[measured] C (graphite, pyrolytic, in the basal plane, 600 K): thermal conductivity = 890 W/(m K)
[measured] (ZrO2)0.97(Y2O3)0.03 (ceramic, dense, approximate value, 298 K): thermal conductivity = 3 W/(m K)
[measured] SiC (CVD): thermal conductivity = 200 W/(m K)
[measured] Bi2Te3 (thermoelectric material): thermal conductivity = 2 W/(m K)
[measured] Ag: thermal conductivity = 452 W/(m K)
[measured] Mg (near room temperature): thermal conductivity = 156 W/(m K)
[measured] ZnSb (doped thermoelectric material): thermal conductivity = 1.6 W/(m K)
[measured] NdS (cubic): thermal conductivity = 19.2 W/(m K)